Experimental results

In the laboratory, Si (1e+16 carriers per cm³, p-type, acceptor doping 1e16 cm-3, 300 K) shows a hole mobility of 420 cm²/(V s).
In the laboratory, C (diamond, low-field) shows a hole mobility of 1800 cm²/(V s).
In the laboratory, Pb0.78Sn0.22Te (7e+19 carriers per cm³, p-type, undoped, Hall, 77 K) shows a hole mobility of 500 cm²/(V s).
According to lab measurements, CuGaSe2 (I-42d, 3e+17 carriers per cm³, p-type, 0.4 ohm cm, 300 K) has a hole mobility of 60 cm²/(V s).
According to lab measurements, B has a hole mobility of 2 cm²/(V s).
According to lab measurements, Si (lightly doped, 300 K) has a hole mobility of 480 cm²/(V s).
In the laboratory, ZnTe (zincblende, drift, 300 K) shows a hole mobility of 100 cm²/(V s).
According to lab measurements, CuGaSe2 (film, 6.9e+13 carriers per cm³, as-deposited, co-evaporated on glass, Hall, 298 K) has a hole mobility of 4.4 cm²/(V s).